Laboratory data

Cu (film, after sintering) was studied experimentally, and its work function equals 4.67 eV.